compound, source, Debye temperature [K]
"MgSiO3 (enstatite, elastic, 298 K)", experimental, 734
"Hf (P63/mmc, hcp)", experimental, 256
"Cu (Fm-3m, fcc, diffraction)", experimental, 310
"Au (Debye fit near T = 0.3 theta, calorimetric)", experimental, 180
Ti (hexagonal), experimental, 426
Al (elastic), experimental, 418
Ce2Mg3(NO3)12(H2O)24, experimental, 60
"Dy (α′, calorimetric, 0 K)", experimental, 192
"Ag (fit to specific heat at temperatures near the Debye temperature, calorimetric)", experimental, 220
Y5Ge3 (characteristic temperature), experimental, 175
Te, experimental, 135
"LiF (from heat capacity at T near half theta, calorimetric)", experimental, 680
"Ti0.596Nb0.404 (β (bcc), from measured elastic constants by VRH averaging, elastic)", experimental, 291
Ta0.335Nb0.335Hf0.11Zr0.11Ti0.11 (calorimetric), experimental, 225
"K (Debye fit where heat capacity is half the Dulong-Petit value, calorimetric)", experimental, 100
"Au (from compressibility, density and Poisson's ratio, isotropic, elastic)", experimental, 166
"Al (at T about half the Debye temperature, calorimetric)", experimental, 385
"Ca (fit to heat capacity over a wide temperature range, pre-1926 data, calorimetric)", experimental, 226
"NiF2 (P42/mnm, rutile, from Hill average sound velocities at room temperature, elastic, 300 K)", experimental, 461.9
ZnTe, experimental, 222
"Na0.65WO3 (cubic, Hill average from measured single-crystal constants, elastic, 431 K)", experimental, 487.1
"C (P63/mmc, graphite)", experimental, 420
"Te0.068Se0.932 (amorphous, elastic)", experimental, 102.6
Re (calorimetric), experimental, 418
"Mo (Im-3m, bcc, from specific heat between θ/2 and θ, calorimetric)", experimental, 380
"Nb0.118Mo0.313Ru0.398Rh0.071Pd0.100 (P63/mmc, hcp, calorimetric)", experimental, 348
"(Mg0.92Fe0.072)2SiO4 (olivine, Hill average of single-crystal constants, elastic, 298 K)", experimental, 739.1
"Y (α, calorimetric, 0 K)", experimental, 244.4
"Al (θ_D(-2), from the inverse-second frequency moment)", experimental, 405
La1.8Sr0.2CuO4 (calorimetric), experimental, 376
Rb (value at absolute zero), experimental, 54
"KMnF3 (Pm-3m, cubic perovskite, from room-temperature elastic constants, Hill average, elastic, 298 K)", experimental, 408.7